Gd2Sn2O7 (Fd-3m, pyrochlore) was studied experimentally, and its Néel temperature equals 1 K. PrO2 (Fm-3m, fluorite) was studied experimentally, and its Néel temperature equals 13.5 K. TmCrO3 was studied experimentally, and its Néel temperature equals 123.7 K. As measured, Cs2Mn3LiF12 (R-3, in 4 T applied field) is found to have a Néel temperature of 3.6 K. Bi2Fe(SeO3)2OCl3 (P21/m, powder, monoclinic) was studied experimentally, and its Néel temperature equals 13 K. GdBa2Cu3O6.1 (powder, Gd ordering) was studied experimentally, and its Néel temperature equals 2.3 K. Pr2Ba4Cu7O14.5 (powder, ordering of planar Cu sites) was studied experimentally, and its Néel temperature equals 285 K. SmFeO3 was studied experimentally, and its Néel temperature equals 672 K.